| Material | E_g (eV) |
|---|---|
| CuSm3GeS7 | 2.29 |
| Pb4(BO3)2SO4 | 3.65 |
| bismuth thiochloride (BiSCl) | 1.89 |
| lead sulfide | 0.41 |